| Crystal | $E_g$ (eV) |
|---|---|
| CrCl3 | 3.0 |
| Nb3Se5Cl7 | 1.49 |
| Pb2VO2(SeO3)2Cl | 2.41 |
| LiCl | 9.4 |